Values from experiment

formula	superconducting temperature (experimental) [K]
Y0.85Ca0.15Ba2Cu2.85Ni0.15O7 (ceramic, nominal composition, oxygen content 7-delta)	74.4
Mo48Ru32P20 (amorphous)	6.18
Mo0.3Tc0.7 (P63/mmc, A3 (hcp))	14.5
Fe0.1Zr0.9 (P63/mmc, A3)	1
Ho1.2Mo6S8 (upper end (onset) of transition range, zero pressure)	2.06
Bi2Sr2CaCu2O8.18	83
C4RbHg (stage-1 graphite intercalation compound)	0.99
Ti0.66Nb0.34 (approximate value, zero field)	8
CePt3Si	0.46
NbN	15.7
Mo3P (D0e, tetragonal)	5.31
TlCa2Ba2Cu3O9 (Tl-1223, tetragonal, average for as-grown crystals; nominal oxygen content, not determined)	117